Laboratory data

Task: give the experimental result for LaSi2.
Answer: melting point 1525 °C